Q: What longitudinal speed of sound has been measured for Cu?
A: 4.756 km/s.

Q: What longitudinal speed of sound has been measured for AgBr?
A: 2.9 km/s.

Q: What longitudinal speed of sound has been measured for KI (at about 1 GHz, along [101])?
A: 2.475 km/s.

Task: give the experimental result for BaTiO3.
Answer: longitudinal speed of sound 5.5 km/s